Experimental results

Measurements on GaAs (direct, Γ15v-Γ1c transition) yield a band gap of 1.55 eV.
Measurements on ReSi1.75 (P1, triclinic, indirect, optical measurements, 298 K) yield a band gap of 0.12 eV.
Measurements on BaGe2 (orthorhombic) yield a band gap of 1.0 eV.
By experiment, one obtains for Si (indirect, n-type, 298 K) a band gap of 1.12 eV.
By experiment, one obtains for C (diamond, indirect, 300 K) a band gap of 5.2 eV.
By experiment, one obtains for SmS (Fm-3m, rocksalt, n-type, semiconducting (black) phase) a band gap of 0.15 eV.
Measurements on LiBr yield a band gap of 7.9 eV.
Measurements on ZnS (298 K) yield a band gap of 3.54 eV.
By experiment, one obtains for Ga2O3 (approximate) a band gap of 4.8 eV.
Measurements on NaInSnS4 (hexagonal) yield a band gap of 2.4 eV.
Measurements on CuGaSe2 (direct, 300 K) yield a band gap of 1.7 eV.
Measurements on In0.71Al0.29N (P63mc, film, wurtzite, zero-density gap, corrected for Burstein-Moss shift and renormalization, spectroscopic ellipsometry, 298 K) yield a band gap of 1.46 eV.
By experiment, one obtains for CdTe (F-43m, zincblende, direct, 4 K) a band gap of 1.61 eV.
By experiment, one obtains for ZnO (direct, optical) a band gap of 3.3 eV.
Measurements on NaBr yield a band gap of 7.4 eV.
By experiment, one obtains for Hg6Sb4InBr7 (cubic) a band gap of 1.63 eV.
Measurements on TiO2 (rutile, direct) yield a band gap of 3.06 eV.
By experiment, one obtains for HfO2 (film, approximate) a band gap of 5.65 eV.
By experiment, one obtains for B (amorphous, thermal gap, from intrinsic conduction above 600 K, intrinsic conductivity vs temperature) a band gap of 1.4 eV.
Measurements on Al2O3 (film, ALD deposited, REELS) yield a band gap of 6.9 eV.
Measurements on GaN (F-43m, film, zincblende, direct, ellipsometry) yield a band gap of 3.17 eV.
Measurements on SiC (P63mc, 6H, indirect, 300 K) yield a band gap of 3.0 eV.
By experiment, one obtains for RbBiGeS4 (monoclinic) a band gap of 2.23 eV.
By experiment, one obtains for Zn0.53Cd0.47Se (film, thick layer lattice matched to InP, contactless electroreflectance) a band gap of 2.08 eV.
Measurements on Tl2Sn2S5 (monoclinic) yield a band gap of 1.17 eV.
By experiment, one obtains for C (Fd-3m, film, diamond, CVD diamond coating) a band gap of 5.5 eV.
Measurements on GaTe (298 K) yield a band gap of 1.69 eV.
Measurements on Ag2GeO3 yield a band gap of 1.8 eV.
By experiment, one obtains for Na2ZnGe2S6 (monoclinic) a band gap of 3.25 eV.
By experiment, one obtains for WO3 a band gap of 2.72 eV.
Measurements on ZnSe (intrinsic, 300 K) yield a band gap of 2.67 eV.
Measurements on ZnO (approximate band edge, 4 K) yield a band gap of 3.4 eV.